With a band gap of 4.06 eV, Li₂ZrTeO₆ is a wide-gap material.

Li₂In₂SiS₆ is known to have a band gap of 3.61 eV.